Experimental results

Nb4Si (hexagonal) | experimental | microindentation hardness 700 kgf/mm²
Ni2B | experimental | microindentation hardness 1430 kgf/mm²